- PbSe: heat of fusion (lab-measured) 11.8 kcal/mol